Reported measurements

By experiment, one obtains for Be (P63/mmc, hcp, 293 K) a resistivity of 3.8 μΩ cm.
By experiment, one obtains for Pt (annealed, high-purity grade, 273 K) a resistivity of 9.81 μΩ cm.
By experiment, one obtains for Fe73Co27 a resistivity of 20 μΩ cm.
Measurements on ZrSi (298 K) yield a resistivity of 49 μΩ cm.
By experiment, one obtains for Cu (electrical conductivity, near room temperature, 298 K) a resistivity of 1.67 μΩ cm.
Measurements on Ti yield a resistivity of 39.1 μΩ cm.
Measurements on CoSi2 (bulk material, depends strongly on preparation) yield a resistivity of 13 μΩ cm.
Measurements on Re (293 K) yield a resistivity of 21.1 μΩ cm.
Measurements on Pu yield a resistivity of 149 μΩ cm.
Measurements on Np (295 K) yield a resistivity of 122 μΩ cm.
Measurements on Fe (293 K) yield a resistivity of 9.75 μΩ cm.
Measurements on HfC (ceramic) yield a resistivity of 40 μΩ cm.
Measurements on Cu0.903Zn0.097 (polycrystal, 350 K) yield a resistivity of 4.25 μΩ cm.
Measurements on PdSi (film, electron-beam reacted film on Si) yield a resistivity of 20.2 μΩ cm.
Measurements on Li (78.2 K) yield a resistivity of 0.93 μΩ cm.
By experiment, one obtains for Ta (273 K) a resistivity of 12.2 μΩ cm.
Measurements on Co (conductivity, 473 K) yield a resistivity of 16 μΩ cm.
By experiment, one obtains for Pt0.7303Ni0.2697 (polycrystal, annealed) a resistivity of 29.8 μΩ cm.
Measurements on CoSi2 (film, cosputtered alloy, sintered at 900 C) yield a resistivity of 25 μΩ cm.
Measurements on WSi2 (C11b) yield a resistivity of 33.4 μΩ cm.
By experiment, one obtains for W (2200 K) a resistivity of 63.48 μΩ cm.
Measurements on Th (fcc, approximate value, residual resistivity included, 273 K) yield a resistivity of 13 μΩ cm.
Measurements on Co (293 K) yield a resistivity of 5.8 μΩ cm.
Measurements on Fe (99.8% Fe, 298 K) yield a resistivity of 9.9 μΩ cm.